Reported measurements

| composition | unit cell, lab-measured |
|---|---|
| Pd5Bi3 (P63/mmc, B8) | a = 4.5 Å, c = 5.8 Å |
| PtSb (P63/mmc, NiAs type) | a = 4.13 Å, c = 5.472 Å |
| NaSbF4(OH)2 (J1_12 type) | a = 5.24 Å, c = 10 Å |
| KCoF4 (orthorhombic, 298 K) | a = 7.526 Å, b = 7.584 Å, c = 5.792 Å |
| NaCa2Fe4Al3Si6O22(OH)2 (ferro-pargasite, 298 K) | a = 9.95 Å, b = 18.14 Å, c = 5.33 Å |
| KNbO3 (P4mm, tetragonal) | a = 3.997 Å, c = 4.063 Å |
| Be (P63/mmc, α, hcp (A3)) | a = 2.29 Å, c = 3.61 Å |
| SrO2 (I4/mmm, CaC2 type, larger face-centred tetragonal cell) | a = 5.03 Å |
| SmBa2Cu3O7 (nominal O7) | b = 3.894 Å |
| HoNiB4 (I4/mmm, 298 K) | a = 7.505 Å, c = 8.506 Å |
| Bi12GeO20 (I23, cubic, 298 K) | a = 10.146 Å |
| Ga2O3 (Fd-3m, γ (defective spinel)) | a = 8.24 Å |
| Cr1.04Fe0.96B (M2B (orthorhombic)) | a = 14.585 Å, b = 7.331 Å, c = 4.223 Å |
| LiFePO4 (orthorhombic) | a = 10.329 Å, b = 6.011 Å, c = 4.699 Å |
| FeTiO3 (R-3, ilmenite, 298 K) | a = 5.088 Å, c = 14.18 Å |
| BaUO3.02 (powder, oxygen content inferred from lattice parameter) | a = 4.416 Å |